As measured, FeLi(PO3)3 is found to have a unit cell of a = 8.362 Å, b = 8.573 Å, c = 8.69 Å.